Take the forbidden gap of lutetium(III) sulfide to be 3.18 eV.

LuRh2 is metallic, so its forbidden gap is 0 eV.